Measured properties

compound	mean surface energy (experimental) [J/m²]
K (Im-3m, bcc)	0.149
NaCl (77 K)	0.32